Laboratory data

Researchers measured Co(NH3)5(S2O3)Cl(H2O) (Pnma, within thiosulphate group, for S-S) and found that its bond length is 2.1 Å.